formula & method & activation energy of diffusion [kJ/mol] \\
\hline
Fe (Im-3m, α, interstitial mechanism, for C) & experiment & 87.6 \\
Zr (α, for O) & experiment & 212.69 \\
Zn (for Zn, in the basal plane) & experiment & 96.3 \\
Ti (α, for C) & experiment & 182 \\
Al (for Al, 600 to 700 K) & experiment & 128 \\
Zr0.986Sn0.014 (β, 1.8 wt% Sn, N solid solution range, for N, 1438 to 1913 K) & experiment & 131.5 \\
Ag0.9858Sb0.0142 (for Ag, 823 to 1173 K) & experiment & 175.8 \\
Zn (hcp, for Zn, in the basal plane, 513 to 691 K) & experiment & 96.3 \\
Al0.9842Si0.001Zn0.0148 (polycrystal, for Zn, 673 to 837 K) & experiment & 121.1 \\
Pd (fit to many combined measurements, for H) & experiment & 25.1 \\
Fe (Im-3m, α, for N) & experiment & 76.1 \\
In (for In) & experiment & 75 \\
Mo (Im-3m, bcc, for N) & experiment & 109 \\
Ag (for S, 873 to 1173 K) & experiment & 168 \\
Fe3C (cementite, tracer diffusion, dilute nitrogen, for N) & experiment & 65 \\
Ti0.44Al0.56 (P4/mmm, γ, L1_0, Arrhenius plot curved over extended temperature range, for Ti) & experiment & 270 \\